Experimental results

As measured, BaI2 (298 K) is found to have a formation enthalpy of -602.5 kJ/mol.
SiO2 (298 K) was studied experimentally, and its formation enthalpy equals -908.3 kJ/mol.
As measured, CdTe (298 K) is found to have a formation enthalpy of -92 kJ/mol.
Fe0.875S (pyrrhotite, 298.15 K) was studied experimentally, and its formation enthalpy equals -97.5 kJ/mol.
As measured, TaSi2 (298 K) is found to have a formation enthalpy of -119.2 kJ/mol.
As measured, KAl2Si3AlO10(OH)2 (muscovite, 298.15 K) is found to have a formation enthalpy of -5946 kJ/mol.
ZrSiO4 (298 K) was studied experimentally, and its formation enthalpy equals -2036 kJ/mol.
NbSi2 (hexagonal, 298 K) was studied experimentally, and its formation enthalpy equals -138.1 kJ/mol.
As measured, FeS (298.15 K) is found to have a formation enthalpy of -95.12 kJ/mol.
KO2 (298 K) was studied experimentally, and its formation enthalpy equals -285 kJ/mol.
Al3Pu was studied experimentally, and its formation enthalpy equals -180.8 kJ/mol.
SiO2 (α quartz, 298 K) was studied experimentally, and its formation enthalpy equals -910 kJ/mol.
Ni4B3 (orthorhombic, 298 K) was studied experimentally, and its formation enthalpy equals -179.1 kJ/mol.
As measured, KAlSi3O8 (adularia, 298 K) is found to have a formation enthalpy of -3954 kJ/mol.
AlPO4 (hexagonal, 298 K) was studied experimentally, and its formation enthalpy equals -1733 kJ/mol.
AlP (298 K) was studied experimentally, and its formation enthalpy equals -166.5 kJ/mol.